Band gap
- TlInGe2Se6: 2.38 eV
- Cs2AgTlCl6: 1.96 eV